Experimental results

Experiment gives La0.7Sr0.3MnO3 a Curie temperature of 356 K.
Experiments find that Y2CaFe4V0.5In0.5O12 has a Curie temperature of 415 K.
Experiment gives Gd0.58Si0.42 (amorphous) a Curie temperature of 87 K.
Experiments find that La0.8Ce0.2Fe11.4Si1.6 (on cooling, first-order transition with thermal hysteresis) has a Curie temperature of 184 K.
Experiments find that La0.5Ca0.5MnO3 (on cooling; charge-ordered antiferromagnet at lower temperature) has a Curie temperature of 210 K.
Experiments find that Dy2Mn2O7 (Fd-3m, pyrochlore) has a Curie temperature of 39 K.
Experiment gives Gd5Si2Ge2 (approximate, first-order transition) a Curie temperature of 274 K.
Experiment gives YCo9.5V2.5 (I4/mmm, ThMn12 type) a Curie temperature of 390 K.
Experiment gives HoZn (Pm-3m, CsCl-structure) a Curie temperature of 75 K.
Experiment gives Fe(Rh0.916Ir0.084)1.08 a Curie temperature of 630 K.
Experiment gives Er (P63/mmc, hcp) a Curie temperature of 20 K.
Experiments find that NdN has a Curie temperature of 32 K.
Experiment gives CeFe2H4 (nominal hydrogen content) a Curie temperature of 358 K.
Experiments find that Dy (ferromagnet-helix transition, on warming) has a Curie temperature of 92 K.
Experiment gives Eu2.5Ca0.5Si0.5Fe4.5O12 (Ia-3d, film, garnet, nominal composition, LPE film) a Curie temperature of 530 K.
Experiment gives Ba2FeMoO6 (Fm-3m, ceramic, cubic double perovskite) a Curie temperature of 335 K.